Reported measurements

## NaI (polycrystal, from fit of sigma, 623 to 873 K)
Experimental results
activation energy of ionic conduction: 1.2 eV

## Ce0.85Sm0.1Nd0.05O2 (ceramic, total conductivity, oxygen-deficient O2-delta, for O)
Experimental results
activation energy of ionic conduction: 0.98 eV

## (ZrO2)0.82(Y2O3)0.18 (ceramic, fluorite, for O)
Experimental results
activation energy of ionic conduction: 0.96 eV

## Bi2Sr2Nb2AlO11.5 (Aurivillius, for O)
Experimental results
activation energy of ionic conduction: 1.3 eV

## Cu1.95Li0.05S (superionic, total ionic conduction, mixed Cu and Li cations, 628 K)
Experimental results
activation energy of ionic conduction: 0.5 eV

## Sr3Ca1.18Nb1.82O9 (protonic conduction, oxygen-deficient (delta not given), for H)
Experimental results
activation energy of ionic conduction: 0.66 eV

## LiNbO3 (as-grown congruent, 48.6 mol% Li2O, hydrogen impurity conduction, for H)
Experimental results
activation energy of ionic conduction: 1.2 eV

## SrBi2Ta2O9 (ceramic, intrinsic region, for O, 573 to 973 K)
Experimental results
activation energy of ionic conduction: 0.76 eV

## Cu2Se (polycrystal, ionic part of conductivity, Cu1.96Se environment, for Cu, 853 to 1023 K)
Experimental results
activation energy of ionic conduction: 0.17 eV

## Na2Si3O7 (amorphous, glass, DC conductivity, for Na)
Experimental results
activation energy of ionic conduction: 0.65 eV

## KI (high-temperature range, from ln(sigma) vs 1/T, 723 to 948 K)
Experimental results
activation energy of ionic conduction: 1.6 eV

## NaN3 (perpendicular to (100) plane, 503 to 673 K)
Experimental results
activation energy of ionic conduction: 0.87 eV

## LiI (polycrystal, low-temperature region, 303 to 423 K)
Experimental results
activation energy of ionic conduction: 0.36 eV

## AgBr (for Ag, 563 to 683 K)
Experimental results
activation energy of ionic conduction: 1 eV

## Al2O3 (extrinsic, Co-doped, mobility enthalpy, Al interstitials assumed carriers, for Al, in the basal plane)
Experimental results
activation energy of ionic conduction: 4 eV

## PbF2 (fcc lattice, for F)
Experimental results
activation energy of ionic conduction: 0.45 eV

## Li0.5La0.5TiO3 (amorphous, film, PLD on Ag substrate, for Li)
Experimental results
activation energy of ionic conduction: 0.35 eV

## Li2GeS3 (amorphous, glass, for Li)
Experimental results
activation energy of ionic conduction: 0.51 eV

## La1.54Sr0.46Ga3O7.27 (melilite, approximate, total conductivity, for O, 873 to 1273 K)
Experimental results
activation energy of ionic conduction: 0.42 eV

## Cu2Se (ß, for Cu)
Experimental results
activation energy of ionic conduction: 0.05 eV

## Li6ZnO4 (for Li)
Experimental results
activation energy of ionic conduction: 0.76 eV

## Zr0.85Y0.15O1.925 (for O)
Experimental results
activation energy of ionic conduction: 0.8 eV

## (ThO2)0.974(Y2O3)0.026 (Fm-3m, fluorite, extrinsic, from log(conductivity x T) vs 1/T, includes defect association, for O)
Experimental results
activation energy of ionic conduction: 1.2 eV

## TlCl (conduction part of loss, above relaxation peaks)
Experimental results
activation energy of ionic conduction: 0.44 eV

## Na2GeO3 (amorphous, glass, for Na)
Experimental results
activation energy of ionic conduction: 0.69 eV

## TlCl (from fit of sigma times T, 648 to 698 K)
Experimental results
activation energy of ionic conduction: 0.87 eV

## AlCl3 (polycrystal, 433 to 462 K)
Experimental results
activation energy of ionic conduction: 0.85 eV

## TlBr (from fit of sigma, not sigma T, 323 to 730 K)
Experimental results
activation energy of ionic conduction: 0.8 eV

## Na2Ni2TeO6 (P63/mmc, P2-type layered, for Na)
Experimental results
activation energy of ionic conduction: 0.55 eV

## BaMoO4 (conductivity at least partly ionic, 1073 to 1323 K)
Experimental results
activation energy of ionic conduction: 1.1 eV

## Zr0.97In0.06O2.03 (ceramic, tetragonal, 3 mol% In2O3, for O)
Experimental results
activation energy of ionic conduction: 0.79 eV

## Li6.75La2.25Sr0.75NbZrO12 (ceramic, cubic garnet, total (bulk + grain boundary) conductivity, from sigma*T Arrhenius plot, approximate value common to the series, porous ceramic, for Li, 293 to 373 K)
Experimental results
activation energy of ionic conduction: 0.43 eV